Values from experiment

Researchers measured Nd (atomisation enthalpy) and found that its cohesive energy is 327.6 kJ/mol.

Researchers measured Cd (standard enthalpy of atomisation at 298.15 K, 298 K) and found that its cohesive energy is 112 kJ/mol.

When Po (enthalpy of atomization at 298 K, 298 K) is measured, the cohesive energy is 145 kJ/mol.

When In (enthalpy of formation of monatomic gas) is measured, the cohesive energy is 243.1 kJ/mol.

Researchers measured B (atomisation enthalpy at 25 C, 298 K) and found that its cohesive energy is 565 kJ/mol.

When ScP is measured, the cohesive energy is 1062 kJ/mol.

When In (enthalpy of atomization at 25 C, 298 K) is measured, the cohesive energy is 243 kJ/mol.

Researchers measured Cr (enthalpy of atomization at 298 K, from standard state, 298 K) and found that its cohesive energy is 398 kJ/mol.

When Ac (0 K) is measured, the cohesive energy is 410 kJ/mol.

When Pt (enthalpy of atomization) is measured, the cohesive energy is 565 kJ/mol.

When Cd (enthalpy of atomization at 298 K, 298 K) is measured, the cohesive energy is 112 kJ/mol.

Researchers measured Ti (heat of atomisation) and found that its cohesive energy is 471.1 kJ/mol.

Researchers measured Os (enthalpy of atomization at 298 K, 298 K) and found that its cohesive energy is 791 kJ/mol.

When Zn (atomisation enthalpy at 298.15 K, 298 K) is measured, the cohesive energy is 130.7 kJ/mol.

When Ti (standard sublimation enthalpy, 298 K) is measured, the cohesive energy is 473.4 kJ/mol.

When CuSO4 (atomisation enthalpy at 298 K, 298.15 K) is measured, the cohesive energy is 2385.2 kJ/mol.

Researchers measured Fe (enthalpy of atomisation) and found that its cohesive energy is 415.5 kJ/mol.

Researchers measured B (0 K) and found that its cohesive energy is 559.9 kJ/mol.

When Mg (standard sublimation enthalpy) is measured, the cohesive energy is 150 kJ/mol.

Researchers measured Gd (enthalpy of atomization from standard state, 298 K) and found that its cohesive energy is 398 kJ/mol.

Researchers measured Rb (enthalpy of sublimation to atoms) and found that its cohesive energy is 82 kJ/mol.

Researchers measured Co (enthalpy of atomization at 25 °C, 298 K) and found that its cohesive energy is 428 kJ/mol.

When Ga (standard atomization enthalpy) is measured, the cohesive energy is 289 kJ/mol.

Researchers measured ZnO (enthalpy of atomisation at 298.15 K, 298.15 K) and found that its cohesive energy is 728.18 kJ/mol.